Reported measurements

As measured, ZnO is found to have an electronic permittivity of 3.7. As measured, NaI (Fm-3m, NaCl type) is found to have an electronic permittivity of 3.03. As measured, CuCl (F-43m, zincblende) is found to have an electronic permittivity of 3.57. As measured, As2S3 (at about 2 um wavelength, along a) is found to have an electronic permittivity of 8.9.